Measured properties

Measurements on BaZrCl6 (298 K) yield a density of 3.15 g/cm³.